composition & method & refractive index \\
\hline
Pt(NH3)4Cl4 (middle principal value) & experiment & 1.745 \\
BeTe (at 589 nm) & experiment & 2.65 \\
LuAlO3 (Ce-activated, 298 K) & experiment & 1.94 \\
Na4K3Mg(CrO4)B24O39(OH)(H2O)12 (P-31c, at 589 nm, iquiqueite, in the basal plane) & experiment & 1.502 \\
CuCaFeOH(AsO4)2(H2O) (at 589 nm, middle principal value) & experiment & 1.834 \\
SrCO3 (Pnma, at 589 nm, strontianite, aragonite type, vibration along b, greatest principal value) & experiment & 1.666 \\
BaF2 (approximate, over main infrared transmission range) & experiment & 1.45 \\
Y2O3 (at 589 nm, B) & experiment & 1.97 \\
AlAs (film, at 1310 nm) & experiment & 2.924 \\
Tl2Mg(SO4)2(H2O)6 (at 589 nm, middle principal value) & experiment & 1.5836 \\
LiNO3 (at 589 nm, rhombohedral, in the basal plane) & experiment & 1.735 \\
CaB2O4(H2O)3 (at 589 nm, nifontovite, middle principal value) & experiment & 1.578 \\
MgF2 (film, antireflection coating material) & experiment & 1.38 \\
CaCO3 (at 589 nm, vaterite, least principal value) & experiment & 1.55 \\
Ce(SO4)2(H2O)4 (orange form, greatest principal value) & experiment & 1.799 \\
U6O17(H2O)10 (at 589 nm, ianthinite, least principal value) & experiment & 1.685 \\
NH4H2PO4 (point group -42m, in the basal plane) & experiment & 1.52 \\
SiO2 (quartz, visible, in the basal plane) & experiment & 1.544 \\
NaAlSi3O8 (albite) & experiment & 1.5 \\
Al2O3 (R-3c, at 700 nm, α (corundum), ruby, lightly Cr-doped, along c) & experiment & 1.755 \\
Mn4Al2(CO3)(OH)12(H2O)3 (P6322, at 589 nm, charmarite-2H, in the basal plane) & experiment & 1.587 \\
CaMg0.6Al0.8Si1.6O6 (at 589 nm, diopside solid solution, greatest principal value) & experiment & 1.714 \\
CaAl2Si4O12(H2O)4 (at 589 nm, laumontite, greatest principal value) & experiment & 1.521 \\
CaMnMg2(H2O)8Fe2(OH)2(PO4)4 (P2/c, at 589 nm, jahnsite, greatest principal value) & experiment & 1.67 \\
NiSb2(OH)12(H2O)6 (at 589 nm, bottinoite, in the basal plane) & experiment & 1.6 \\
K2Ca23Si12O48 (at 589 nm, orthorhombic, least principal value) & experiment & 1.695 \\
KH2PO4 (at 600 nm, absolute, relative to vacuum, in the basal plane, 297.95 K) & experiment & 1.5093 \\
CaAl2Si2O8 (at 589 nm, uniaxial positive form, along c) & experiment & 1.59 \\
K2Ni(SO4)2(H2O)6 (at 589 nm, greatest principal value) & experiment & 1.5051 \\
Ba2Si3O8 (at 589 nm, least principal value) & experiment & 1.62 \\
Ca(UO2)2Si6O15(H2O)5 (P2/c, at 589 nm, haiweeite, Haiwee reservoir specimen, middle principal value) & experiment & 1.575 \\
Be3Al2Si6O18 (at 589 nm, beryl, along c) & experiment & 1.5674 \\